Researchers measured Cu2(OH)AsO4 (olivenite) and found that its unit cell is a = 8.23 Å, b = 8.61 Å, c = 5.94 Å. When Bi2Sr2CuO6 (film, Bi-2201) is measured, the unit cell is c = 24.61 Å. When Fe3P (powder, ball-milled and annealed at 210 C, nanocrystalline 8 nm grains, in multiphase powder) is measured, the unit cell is a = 9.098 Å, c = 4.488 Å. When (Gd1.26Ce0.33La0.21Zr0.18U0.02)(Ti1.50Zr0.50)O7.26 (Fd-3m, ceramic, pyrochlore, phase in multiphase ceramic, average EDS composition, 298 K) is measured, the unit cell is a = 10.184 Å. When Cr46Fe54 (P42/mnm, σ) is measured, the unit cell is a = 8.8 Å, c = 4.544 Å. Researchers measured Al7Cu2Fe (P4/mnc, tetragonal) and found that its unit cell is a = 6.336 Å, c = 14.87 Å. When PdH0.65 (powder, β, fcc metal lattice, tritide (H is tritium), unaged, H content estimated from pressure-composition curve, 298 K) is measured, the unit cell is a = 4.033 Å. Researchers measured Bi1.02NbSe2.91 (misfit layered crystal, EDX composition) and found that its unit cell is c = 24.18 Å. When BaHgSnS4 (β, orthorhombic, a and b axes interchanged setting) is measured, the unit cell is a = 10.804 Å, b = 10.84 Å. Researchers measured KPr(SO4)2 (powder, triclinic) and found that its unit cell is a = 6.938 Å, b = 5.389 Å, c = 8.488 Å. Researchers measured Rb2Ta6TiO18 (P-3m1, powder) and found that its unit cell is a = 7.512 Å, c = 8.231 Å. Researchers measured FeSb (NiAs type) and found that its unit cell is a = 4.068 Å, c = 5.14 Å. Researchers measured Nb2C (P63/mmc, L'3 type) and found that its unit cell is a = 3.128 Å, c = 4.974 Å. When Rb2KSiF7 (P4/mbm, K3SiF7 type) is measured, the unit cell is a = 7.883 Å, c = 5.724 Å. When MgSO4(H2O)7 (epsomite) is measured, the unit cell is a = 11.887 Å, b = 12.013 Å, c = 6.861 Å. Researchers measured CuAl(SO4)2Cl(H2O)14 (aubertite) and found that its unit cell is a = 6.282 Å, b = 13.192 Å, c = 6.26 Å. When TaGe2 (P6222, CrSi2 type) is measured, the unit cell is c = 6.737 Å. When NaFeS2(H2O)2 (erdite) is measured, the unit cell is a = 10.693 Å, b = 9.115 Å, c = 5.507 Å. When FeHo4S7 (Y5S7 type) is measured, the unit cell is a = 12.57 Å, b = 3.778 Å, c = 11.341 Å. Researchers measured NaMnTe2 (P3m1) and found that its unit cell is a = 4.563 Å, c = 7.542 Å. Researchers measured Ca7.8Na2.9Al18.3Si77.5O192(H2O)70 (boggsite) and found that its unit cell is a = 20.236 Å, b = 23.798 Å, c = 12.798 Å. Researchers measured Mo (film, stressed film sputtered at 0.40 Pa, from out-of-plane (110) spacing) and found that its unit cell is a = 3.152 Å. When TaC0.46 (α-Ta2C, hexagonal C6 type) is measured, the unit cell is a = 3.1 Å, c = 4.931 Å. Researchers measured ZrN (cubic) and found that its unit cell is a = 4.619 Å. When PbO2 (scrutinyite) is measured, the unit cell is a = 4.971 Å, b = 5.956 Å, c = 5.438 Å. When Cu5.5FeS6.5 (idaite, hexagonal) is measured, the unit cell is a = 3.77 Å, c = 11.18 Å. When Cu0.749Ge0.251 (ε, hexagonal, 973 K) is measured, the unit cell is a = 4.168 Å, c = 4.91 Å. Researchers measured Ag2In2SiS6 (monoclinic) and found that its unit cell is a = 12.138 Å. Researchers measured Sn7S2Br10 (hexagonal) and found that its unit cell is c = 4.4 Å. Researchers measured NdCu4Ag (F-43m, powder, AuBe5 type) and found that its unit cell is a = 7.234 Å. Researchers measured BaTi0.96Ce0.04O3 (Pm-3m, ceramic, cubic perovskite) and found that its unit cell is a = 4.015 Å. Researchers measured K2Ba7Si16O40 (Eu2+-activated phosphor host) and found that its unit cell is a = 32.046 Å, b = 7.705 Å, c = 8.224 Å.